Experimental results

Experiments find that Ge4Ni7 (low-temperature, mC44) has a monoclinic angle β of 90 °. Experiment gives CrBr2 a monoclinic angle β of 94 °. Experiments find that CaAlF5 (jakobssonite) has a monoclinic angle β of 114 °. Experiment gives YNbO4 (powder, M) a monoclinic angle β of 138 °. Experiments find that P4O6 (monoclinic) has a monoclinic angle β of 106 °. Experiment gives Al(OH)3 (gibbsite) a monoclinic angle β of 94 °. Experiment gives SeCl4 (monoclinic, 123 K) a monoclinic angle β of 117 °. Experiment gives Mn5C2 (Mn5C2 type) a monoclinic angle β of 98 °. Experiments find that LiWVO6 (powder, brannerite-type) has a monoclinic angle β of 112 °. Experiments find that NaIn(WO4)2 has a monoclinic angle β of 91 °. Experiments find that K0.01Na0.86Ca1.94Fe0.88Mg2.80Al3.33Cr0.22Si5.78O22(OH)2 (powder, amphibole, natural crystal, microprobe composition) has a monoclinic angle β of 105 °. Experiments find that Ni50.14Ti49.86 (B19' martensite, monoclinic angle gamma, unique axis c setting, 293 K) has a monoclinic angle β of 97 °.